Measured properties

compound & method & heat capacity [cal/(mol K)] \\
\hline
S (1860s value) & experiment & 5.4 \\
IrS2 (298 K) & experiment & 15.748 \\
Mn5N2 (293 K) & experiment & 43 \\
V2O4 (298 K) & experiment & 28.3 \\
MnO (298 K) & experiment & 10.54 \\
Ce2O3 (298 K) & experiment & 27.4 \\
Ce (293 K) & experiment & 6.84 \\
GeO2 (hexagonal, 298.15 K) & experiment & 12.45 \\
VN0.465 (298 K) & experiment & 6.895 \\
Cu (mean between 0 and 100 C, 273 to 373 K) & experiment & 5.92 \\
CrF3 (298 K) & experiment & 18.82 \\
Sr (α, 298 K) & experiment & 6.3 \\